CaBi4Ti4O15 (at 1 kHz) by measurement -> static permittivity 143
I2 (5x10^4-10^7 Hz, along c, 298 K) by measurement -> static permittivity 40
BaTiO3 (constant stress, along poling, along c) by measurement -> static permittivity 1900
LiNbO3 (trigonal 3m, unclamped, in the basal plane) by measurement -> static permittivity 78
Ba4.2933Sm9.4044Ti17.2Al0.8O54 (ceramic, microwave frequency) by measurement -> static permittivity 72.1
Ca(Er0.5Ta0.5)O3 (ceramic, perovskite, microwave frequency) by measurement -> static permittivity 26
BaTi4O9 (ceramic, microwave, about 11 GHz) by measurement -> static permittivity 38
K2O (at 450 MHz) by measurement -> static permittivity 16
AlN (P63mc, wurtzite, along c, 300 K) by measurement -> static permittivity 10.7
KNbO3 (unclamped, along a) by measurement -> static permittivity 154
Ba4Sm9.333(Ti0.9Sn0.1)18O54 (ceramic, at microwave frequency) by measurement -> static permittivity 68
K2Mo2O7 (ceramic, triclinic, at microwave frequency) by measurement -> static permittivity 7.5
CaAl2Si2O8 (anorthite, at 1 MHz) by measurement -> static permittivity 6.9
La0.21Na0.21Ca0.58Ti0.42Fe0.29Nb0.29O3 (ceramic, at microwave frequency) by measurement -> static permittivity 59
CuGaS2 (tetragonal, along a) by measurement -> static permittivity 9.3
CaCO3 (calcite) by measurement -> static permittivity 8.2
Na0.92Bi0.08Nb0.92Mg0.04Ti0.04O3 (ceramic) by measurement -> static permittivity 1000
K2SO4 (293 K) by measurement -> static permittivity 5.9
Pb0.988(Ti0.48Zr0.52)0.976Nb0.024O3 (ceramic, perovskite, tetragonal, clamped (constant strain), poled, along perpendicular to poling) by measurement -> static permittivity 916
CaLi0.3Nb0.6Zr0.1O3 (ceramic, microwave frequency, oxygen-deficient) by measurement -> static permittivity 30
Al2O3 (ceramic, real part, microwave absorber matrix) by measurement -> static permittivity 10.2
(Pb0.35Ca0.65)(Ca0.33Nb0.67)O3 (ceramic, perovskite, at microwave frequencies, over 94% dense) by measurement -> static permittivity 51.45
CaF2 (fluorite, at 1 MHz) by measurement -> static permittivity 6.81
CdS (hexagonal 6mm, clamped, in the basal plane) by measurement -> static permittivity 9.01